{"formula": "Ni (film, electroplated bright nickel test block, 100 gf load)", "source": "experimental", "Knoop hardness [kgf/mm²]": 631.9}
{"formula": "CdSe (300 K)", "source": "experimental", "Knoop hardness [kgf/mm²]": 44}
{"formula": "CaCO3 (calcite)", "source": "experimental", "Knoop hardness [kgf/mm²]": 150}
{"formula": "MnS (Fm-3m, (110) face, rocksalt, along [1-10])", "source": "experimental", "Knoop hardness [kgf/mm²]": 142}
{"formula": "SiC (abrasive grain)", "source": "experimental", "Knoop hardness [kgf/mm²]": 2700}
{"formula": "NaNO3", "source": "experimental", "Knoop hardness [kgf/mm²]": 19.2}
{"formula": "Si3N4 (ceramic)", "source": "experimental", "Knoop hardness [kgf/mm²]": 2090}
{"formula": "YB6 (cubic)", "source": "experimental", "Knoop hardness [kgf/mm²]": 3300}
{"formula": "Nb (Im-3m, (110) face, bcc, along [1-11])", "source": "experimental", "Knoop hardness [kgf/mm²]": 63}
{"formula": "Ni (polycrystal, 100 g load, as-received rod)", "source": "experimental", "Knoop hardness [kgf/mm²]": 116}
{"formula": "As2S3 (amorphous)", "source": "experimental", "Knoop hardness [kgf/mm²]": 179}
{"formula": "SiO2 (amorphous, fused silica, flame hydrolysis (wet), Type III)", "source": "experimental", "Knoop hardness [kgf/mm²]": 580}
{"formula": "SiO2 (quartz, 100 g load, along c)", "source": "experimental", "Knoop hardness [kgf/mm²]": 710}
{"formula": "Y3Al5O12 (cubic)", "source": "experimental", "Knoop hardness [kgf/mm²]": 1215}
{"formula": "ThO2 (thorianite, 823 K)", "source": "experimental", "Knoop hardness [kgf/mm²]": 200}
{"formula": "InP (F-43m, zincblende, 300 K)", "source": "experimental", "Knoop hardness [kgf/mm²]": 535}
{"formula": "CaF2 (Fm-3m, fluorite, 100 g load)", "source": "experimental", "Knoop hardness [kgf/mm²]": 163}
{"formula": "MnS (Fm-3m, (110) face, rocksalt, along [1-10])", "source": "experimental", "Knoop hardness [kgf/mm²]": 196}
{"formula": "La0.18Y1.82O3 (La-doped yttria)", "source": "experimental", "Knoop hardness [kgf/mm²]": 760}
{"formula": "WC (hexagonal, 100 g load)", "source": "experimental", "Knoop hardness [kgf/mm²]": 1880}
{"formula": "Ni (10 g load, mechanically polished)", "source": "experimental", "Knoop hardness [kgf/mm²]": 125}
{"formula": "Al2O3 (R-3c, corundum)", "source": "experimental", "Knoop hardness [kgf/mm²]": 1800}
{"formula": "C (Fd-3m, diamond)", "source": "experimental", "Knoop hardness [kgf/mm²]": 8800}
{"formula": "PbF2 (cubic)", "source": "experimental", "Knoop hardness [kgf/mm²]": 200}